Measured properties

TiBr4 by measurement -> cohesive energy 3.13 eV per atom
Er (standard sublimation enthalpy) by measurement -> cohesive energy 3.06 eV per atom
KAlSi3O8 (adularia, atomization enthalpy at 298 K, 298 K) by measurement -> cohesive energy 5.8542 eV per atom
NbC (cubic, atomization energy from thermochemical data at 298 K, 298 K) by measurement -> cohesive energy 8.17 eV per atom
Al (sublimation energy) by measurement -> cohesive energy 3.23 eV per atom
MgSO4 by measurement -> cohesive energy 4.668 eV per atom
OsO2 by measurement -> cohesive energy 5.47 eV per atom
CuCl by measurement -> cohesive energy 3.16 eV per atom
V (heat of sublimation) by measurement -> cohesive energy 5.28 eV per atom
Au (Fm-3m, fcc, heat of evaporation at 298 K, 298 K) by measurement -> cohesive energy 3.786 eV per atom
Hf (standard sublimation enthalpy) by measurement -> cohesive energy 6.41 eV per atom
Ag (enthalpy of atomization) by measurement -> cohesive energy 2.94 eV per atom
PtBr2 by measurement -> cohesive energy 2.96 eV per atom
I (standard enthalpy of atomisation, not 0 K, 298 K) by measurement -> cohesive energy 1.114 eV per atom
Co (298 K) by measurement -> cohesive energy 4.4 eV per atom
Al (heat of sublimation at 298 K, 298 K) by measurement -> cohesive energy 3.36 eV per atom
SbBr3 by measurement -> cohesive energy 2.25 eV per atom
Mn (tabulated as surface binding energy, taken equal to cohesive energy) by measurement -> cohesive energy 2.92 eV per atom
TiN (Fm-3m, NaCl type) by measurement -> cohesive energy 6.62 eV per atom
Ni by measurement -> cohesive energy 4.4 eV per atom
Y2S3 by measurement -> cohesive energy 5.91 eV per atom
SiSe2 by measurement -> cohesive energy 3.61 eV per atom
Ni (standard enthalpy of sublimation) by measurement -> cohesive energy 4.44 eV per atom
U (Cmcm, α) by measurement -> cohesive energy 5.55 eV per atom
BP by measurement -> cohesive energy 5.04 eV per atom
ZrC (Fm-3m, NaCl-type) by measurement -> cohesive energy 7.86 eV per atom
NaCl (Fm-3m, sodium chloride structure) by measurement -> cohesive energy 3.2 eV per atom
Li (standard sublimation enthalpy) by measurement -> cohesive energy 1.65 eV per atom
Pt (Fm-3m, fcc) by measurement -> cohesive energy 5.84 eV per atom
Ni by measurement -> cohesive energy 4.46 eV per atom
Ar (solid, heat of sublimation at 0 K, 0 K) by measurement -> cohesive energy 0.07979 eV per atom
Ge by measurement -> cohesive energy 3.88 eV per atom